Reported measurements

| compound | heat capacity [J/(mol K)], experimental |
|---|---|
| PuO2 (298.15 K) | 69.8 |
| CsF (fcc, 298 K) | 51.1 |
| Cr (298 K) | 24.2 |
| TaCl5 (298 K) | 148 |
| Pu (at STP) | 32.7 |
| As4O6 (298 K) | 203.8 |
| Cr2O3 (smooth curve from 298-1800 K data, omits peak near 306 K, 298.15 K) | 104 |
| Mg9Si4O16(OH)2 (clinohumite, 298 K) | 549.2 |
| VF3 (298.15 K) | 89.9 |
| Tl3AsSe3 | 176 |
| NaBH4 (298 K) | 86.78 |
| Ni (298 K) | 26.08 |